| compound | static permittivity, lab-measured |
|---|---|
| Ba2NaNb5O15 (constant stress (unclamped), along c, 298 K) | 51 |
| LiNbO3 (clamped (constant strain), along c) | 23.7 |
| Al2O3 (film, electrolytic capacitor dielectric) | 8.4 |
| Pb(Zn0.3333Nb0.6667)0.92Ti0.08O3 ([001]C-poled, clamped (constant strain), along a) | 2720 |
| Pb(Zn0.3333Nb0.6667)O3 (rhombohedral, constant stress, poled along the measured direction, along [001]) | 3600 |
| ZnO (P63mc, wurtzite, at 24 GHz) | 8.5 |
| Ba3NiNb2O9 (ceramic, at microwave frequency) | 31 |
| GdAlO3 (ceramic, at microwave frequency) | 18 |